Researchers measured SiO2 (α-quartz, right-handed quartz) and found that its piezoelectric coefficient d25 is 0.67 pC/N.
When Li2SO4(H2O) (monoclinic, unique axis taken as z, 293 K) is measured, the piezoelectric coefficient d25 is -0.967 pC/N.
Researchers measured HIO3 (α) and found that its piezoelectric coefficient d25 is -18 pC/N.